The band gap in GaFeO3 amounts to about 2.7 eV. With a band gap of 6.0 eV, KClO4 is an insulator.